SiSn₂S₄ and Si₆O₃H₆ have band gaps of 2.0 and 2.6 eV, respectively.